Measured properties

According to lab measurements, La0.8Ag0.2MnO3 has a Curie temperature of 278 K. In the laboratory, Pt0.848Co0.152 shows a Curie temperature of 315 K. In the laboratory, Gd2Mo2O7 (Fd-3m, pyrochlore) shows a Curie temperature of 83 K. According to lab measurements, NiMn2O4 (cation distribution parameter y = 0.74) has a Curie temperature of 164 K. In the laboratory, Co (fcc) shows a Curie temperature of 1400 K. In the laboratory, Tb3Fe5O12 (Ia-3d, garnet, ferrimagnetic ordering temperature, printed as TN) shows a Curie temperature of 568 K. In the laboratory, Fe (cubic) shows a Curie temperature of 1040 K. In the laboratory, Fe3Si shows a Curie temperature of 840 K. According to lab measurements, La0.6Sr0.4MnO3 has a Curie temperature of 371 K. In the laboratory, La0.75Ca0.25MnO3 (approximate onset of ferromagnetism) shows a Curie temperature of 240 K. According to lab measurements, La0.8Ca0.2Mn0.8Fe0.2O3 has a Curie temperature of 70 K. In the laboratory, Pr0.8Ba0.2MnO3 shows a Curie temperature of 142 K. In the laboratory, Fe13.6Mn3.4Gd2 (R-3m, Th2Zn17 type) shows a Curie temperature of 352 K. In the laboratory, Ni50Mn26Ga19Fe5 (melt-spun ribbon) shows a Curie temperature of 383 K. According to lab measurements, Fe3GeTe2 (2D thin layers) has a Curie temperature of 203 K. In the laboratory, La0.67Ca0.33MnO3 (16O sample, oxygen-excess O3+y (cation vacancies)) shows a Curie temperature of 267 K.